Laboratory data

LiF (from low-temperature T^3 heat capacity, calorimetric) by measurement -> Debye temperature 730 K
Cu0.8023Zn0.1977 (α, effective value from Debye-model fit to C_V over the measured temperature range, calorimetric) by measurement -> Debye temperature 302 K
Th (calorimetric) by measurement -> Debye temperature 164 K
TaC0.83 (Fm-3m, B1, computed per mole of metal atoms only, calorimetric) by measurement -> Debye temperature 434 K
KBr (limit T to 0 K, calorimetric, 0 K) by measurement -> Debye temperature 174 K
NiZr (Cmcm, CrB type) by measurement -> Debye temperature 270 K
Ge (amorphous, calorimetric) by measurement -> Debye temperature 315 K
W (effective bulk value, high-energy LEED limit, diffraction) by measurement -> Debye temperature 280 K
BaSnO3 (cubic, undoped, flux-grown, calorimetric) by measurement -> Debye temperature 497 K
KCl (low-temperature limit, calorimetric) by measurement -> Debye temperature 235 K
Ni (low-temperature limit, approximate) by measurement -> Debye temperature 450 K
Cu0.57Zr0.43 (amorphous, approximate value, rapidly quenched, calorimetric) by measurement -> Debye temperature 200 K
Ti39.5Zr39.5Ni21 (icosahedral quasicrystal, elastic) by measurement -> Debye temperature 317 K
Al (Debye-model fit to specific heat, calorimetric) by measurement -> Debye temperature 396 K
NiO (elastic, 298 K) by measurement -> Debye temperature 579 K
PtSc (Pm-3m, CsCl type, extrapolated to 0 K, calorimetric) by measurement -> Debye temperature 227 K
Zr (P63/mmc, hcp, calorimetric) by measurement -> Debye temperature 290 K
Zr (low-temperature limit, calorimetric) by measurement -> Debye temperature 290 K
PbTe (Fm-3m, NaCl type, elastic) by measurement -> Debye temperature 177 K
Pd (calorimetric, 0 K) by measurement -> Debye temperature 283 K
Na0.7WO3 (cubic, Hill average of single-crystal elastic constants, elastic, 436 K) by measurement -> Debye temperature 558 K
Nb (from heat capacity near T = half theta, calorimetric) by measurement -> Debye temperature 265 K
Au (from elastic constants extrapolated to 0 K, elastic, 0 K) by measurement -> Debye temperature 162 K
SnSe (orthorhombic distorted rock salt, 300 K) by measurement -> Debye temperature 188 K